Values from experiment

composition, source, density [g/cm³]
"CuCe3SnS7 (hexagonal, calculated from X-ray cell)", measured, 5.059
NaAlSiO4 (carnegieite), measured, 2.513
"CaMg(CO3)2 (R-3, dolomite, 293 K)", measured, 2.84
UAl4 (orthorhombic), measured, 6.06
Pb8OCl6(As2O5)2 (gebhardite), measured, 6.07
Pd (99.5% purity), measured, 11.96
Pt57.5Cu14.7Ni5.3P22.5 (amorphous), measured, 15
"La13Cu9V4O38.5 (P63/m, powder, X-ray density)", measured, 5.5227
Ni0.889Cr0.111 (293 K), measured, 8.5
"K6Eu4(SO4)9(H2O)8 (C2/c, monoclinic, 298 K)", measured, 3.2
"GaN (P63mc, wurtzite)", measured, 6.11
Tl2Mg(SO4)2(H2O)6 (293 K), measured, 3.573